Values from experiment

By experiment, one obtains for BPS4 (β, monoclinic) a unit cell of a = 10.38 Å, b = 6.05 Å, c = 6.69 Å.
Measurements on Mn2.7Mg0.1Al0.2O4 (I41/amd, tetragonal spinel, along a) yield a unit cell of a = 5.73 Å.
By experiment, one obtains for Na2Mg3Fe2Si8O22(OH)2 (magnesio-riebeckite) a unit cell of b = 17.917 Å.
By experiment, one obtains for HgAl2S4 (I-4, defect chalcopyrite, 298 K) a unit cell of a = 5.47 Å, c = 10.2 Å.